Experimental results

Experiment gives TbB6 (Pm-3m, cubic) a unit cell of a = 4.11 Å.
Experiment gives Y2(SO4)3(H2O)8 (monoclinic) a unit cell of a = 13.47 Å, b = 6.67 Å, c = 18.23 Å.
Experiment gives Y2Co7B3 (P6/mmm, 298 K) a unit cell of a = 5.045 Å.
Experiments find that EuBa2Cu3O7 (polycrystal, oxygen-deficient O(7-delta), 300 K) has a unit cell of a = 3.847 Å, b = 3.907 Å, c = 11.722 Å.
Experiments find that GdBrH0.69 (R-3m) has a unit cell of a = 3.869 Å, c = 29.15 Å.
Experiment gives HfC (Fm-3m, NaCl type, 293 K) a unit cell of a = 4.619 Å.
Experiment gives K2ReCl6 (Fm-3m, K2PtCl6 type) a unit cell of a = 9.861 Å.
Experiment gives WCoB (polycrystal, TiNiSi type) a unit cell of a = 5.724 Å, b = 3.24 Å, c = 6.632 Å.
Experiment gives La0.96Ba1.92Cu3O7 (La-123 structure) a unit cell of a = 3.914 Å, c = 11.771 Å.
Experiment gives Mg7Si8O22(OH)2 (anthophyllite) a unit cell of b = 18.08 Å, c = 5.28 Å.
Experiment gives MnCl2(H2O)4 (α, P21/n setting, 298 K) a unit cell of c = 6.202 Å.
Experiment gives Cd0.5Th0.5VO4 (I41/amd, zircon) a unit cell of a = 7.185 Å, c = 6.473 Å.
Experiments find that Ti3Ru2.9Ir2.1B2 (P4/mbm, 298 K) has a unit cell of a = 9.236 Å, c = 2.972 Å.
Experiment gives Al70Ni15Co15 (decagonal quasicrystal, quasilattice constant in the quasiperiodic plane, five-dimensional description) a unit cell of a = 3.794 Å.
Experiments find that LaZrO2N (orthorhombic perovskite) has a unit cell of a = 5.872 Å, b = 8.25 Å, c = 5.81 Å.
Experiments find that NaNbO3 (perovskite (E2_1), indexed as cubic perovskite type) has a unit cell of a = 3.9 Å.
Experiment gives Nd3Ga5O12 (garnet, 298 K) a unit cell of a = 12.509 Å.
Experiment gives CsInSnSe4 (orthorhombic) a unit cell of b = 7.907 Å.
Experiments find that La2TiZnO6 (double perovskite) has a unit cell of a = 7.876 Å.
Experiment gives TaSe2 (4Ha) a unit cell of c = 25.399 Å.
Experiments find that Y3Fe4.3Zn0.7O11.3F0.7 (Ia-3d, garnet) has a unit cell of a = 12.358 Å.
Experiments find that CuLa3SiS7 (hexagonal) has a unit cell of a = 10.31 Å.
Experiment gives CeO1.651 (bcc) a unit cell of a = 11.126 Å.
Experiments find that La0.85Ba0.15Fe0.08Mn0.92O3 (R-3c, powder, rhombohedral perovskite) has a unit cell of a = 5.556 Å, c = 13.464 Å.
Experiments find that U5Ge3 (P63/mcm, Mn5Si3 type) has a unit cell of a = 8.577 Å, c = 5.791 Å.
Experiment gives TiO2 (P42/mnm, rutile) a unit cell of c = 2.96 Å.
Experiment gives La2Ni5C3 (P4/mbm, tetragonal) a unit cell of a = 8.331 Å, c = 4.028 Å.
Experiment gives Rb0.82Mn(Fe(CN)6)0.94(H2O)1 (powder, high-temperature phase, cubic) a unit cell of a = 10.567 Å.
Experiment gives Pb4Ca6(PO4)6(OH)2 (P63/m, apatite) a unit cell of a = 9.619 Å, c = 7.056 Å.
Experiment gives PtHg (CuAu type, face-centred tetragonal cell) a unit cell of a = 4.2 Å, c = 3.82 Å.
Experiments find that Ni3Nb (I4/mmm, D022) has a unit cell of a = 3.62 Å, c = 7.41 Å.
Experiment gives Ca5Si6O17(H2O)5 (clinotobermorite-1A (MDO2), triclinic, C-centred triclinic cell) a unit cell of a = 11.274 Å, b = 7.344 Å, c = 11.468 Å.